Laboratory data

[lab-measured] MgO (film, near-infrared): refractive index = 1.63
[lab-measured] W (at 580 nm, probably evaporated film): refractive index = 2.76
[lab-measured] Pb5(AsO4)3Cl (at 589 nm, mimetite, in the basal plane): refractive index = 2.147
[lab-measured] CsTi(SO4)2(H2O)12 (at 670.8 nm, alum): refractive index = 1.472
[lab-measured] LiYF4 (at 1319 nm, in the basal plane): refractive index = 1.4466
[lab-measured] CaMn(SiO3)2(OH)(H2O)2 (at 589 nm, ruizite, least principal value): refractive index = 1.663
[lab-measured] Ca2B5O8(OH)2Cl (P1, at 589 nm, parahilgardite, greatest principal value): refractive index = 1.664
[lab-measured] Na0.5K0.5NbO3 (film, at 670 nm, approximate value, along c, 298 K): refractive index = 2.23
[lab-measured] Gd3Sc2Ga3O12 (garnet, Nd-doped): refractive index = 1.94
[lab-measured] Mg2SiO4 (at 589 nm, middle principal value): refractive index = 1.651
[lab-measured] ZnO (at 3390 nm, along c): refractive index = 1.916
[lab-measured] As2Se3 (amorphous, at 9000 nm): refractive index = 2.7714
[lab-measured] SiO2 (at 632.8 nm, quartz, along c, 293 K): refractive index = 1.5517
[lab-measured] KCl (at 190 nm): refractive index = 1.7837
[lab-measured] Ca3Fe2(SiO4)3 (at 589 nm, andradite garnet): refractive index = 1.895
[lab-measured] CuI (F-43m, at 656 nm, marshite, zincblende): refractive index = 2.313
[lab-measured] MgAl2O4 (Fd-3m, at 589 nm, spinel, natural gem spinel): refractive index = 1.718
[lab-measured] Cs2Cu(SO4)2(H2O)6 (at 434 nm, greatest principal value): refractive index = 1.5266
[lab-measured] PbO (Pbcm, at 589 nm, massicot, least principal value): refractive index = 2.51
[lab-measured] SrS2O6(H2O)4 (at 589 nm, trigonal, along c): refractive index = 1.525
[lab-measured] CaMgSiO4 (at 589 nm, monticellite, greatest principal value): refractive index = 1.653
[lab-measured] FeSO4(H2O)6 (C2/c, at 589 nm, ferrohexahydrite, greatest principal value): refractive index = 1.498
[lab-measured] KAlSi3O8 (at 589 nm, orthoclase, monoclinic, greatest principal value): refractive index = 1.531
[lab-measured] SnO2 (P42/mnm, at 589 nm, cassiterite, mean index, natural mineral): refractive index = 2.03